Laboratory data

Q: What hole mass has been measured for Bi2Te3 (single valley, six valleys, longitudinal, 298 K)?
A: 0.207 m_e.

Task: give the experimental result for Mg3Sb2 (approximate).
Answer: hole mass 0.57 m_e

Q: What hole mass has been measured for CdSe (P63mc, wurtzite, heavy hole, in the basal plane)?
A: 0.42 m_e.

Q: What hole mass has been measured for Cu2S (γ, 300 K)?
A: 0.58 m_e.

Q: What hole mass has been measured for Ga0.47In0.53As (F-43m, zincblende, heavy holes)?
A: 0.465 m_e.

Q: What hole mass has been measured for CdTe (heavy holes, 298 K)?
A: 0.72 m_e.

Task: give the experimental result for CdS (in the basal plane).
Answer: hole mass 0.68 m_e

Task: give the experimental result for InAs (single overall value).
Answer: hole mass 0.41 m_e

Q: What hole mass has been measured for InAs (at some distance from the band edge)?
A: 0.4 m_e.

Q: What hole mass has been measured for Mg2Si (Fm-3m)?
A: 2 m_e.

Task: give the experimental result for Si (heavy holes, 4 K).
Answer: hole mass 0.49 m_e

Task: give the experimental result for Bi2Te3 (R-3m, trigonal, density-of-states).
Answer: hole mass 0.35 m_e